Fe3O4 (Fd-3m, inverse spinel, approximate) by measurement -> Curie temperature 600 °C
Fe7S8 (pyrrhotite, approximate) by measurement -> Curie temperature 320 °C
Fe (cubic) by measurement -> Curie temperature 765 °C
Fe2O3 (haematite, α, weak ferromagnetism of nearly compensated sublattices) by measurement -> Curie temperature 675 °C
Sr0.65Ca0.35Fe12O19 (ceramic, magnetoplumbite) by measurement -> Curie temperature 464 °C
Ni3Mn (atomically ordered) by measurement -> Curie temperature 450 °C
MnBi (high-temperature phase) by measurement -> Curie temperature 180 °C
MgGa0.6Fe1.4O4 (Fd-3m, polycrystal, spinel, quenched) by measurement -> Curie temperature 115 °C
Dy by measurement -> Curie temperature -184 °C
Fe73Al27 (Fm-3m, polycrystal, D0_3, as-cast, magnetisation on heating extrapolated to zero, approximate) by measurement -> Curie temperature 525 °C
Fe0.6Al0.25Cr0.15 (Fm-3m, D03, approximate value, annealed at 480 C) by measurement -> Curie temperature 150 °C
Fe5Co70Si15B10 (amorphous) by measurement -> Curie temperature 400 °C